Measured properties

composition	breakdown field (measured) [MV/cm]
BeO (ceramic, 99.6% pure)	0.1
SiC (4H)	2.4
SiC (1e+18 carriers per cm³, 6H, in the basal plane)	3.7
SiC	3.5
SiO (film)	2.95
Al2O3 (film, 10 nm thick film, 298 K)	8.3
SiC (P63mc, film, 4H, peak field derived from 300 V breakdown of linearly graded p-n junction, same at 200-600 K)	3
SiC (P63mc, 4H, in the basal plane)	2.5